compound & method & density [g/cm³] \\
\hline
NbC & experiment & 7.79 \\
Ca3Al2(OH)7.6(SiO4)1.1 (Ia-3d, katoite, X-ray density) & experiment & 2.88 \\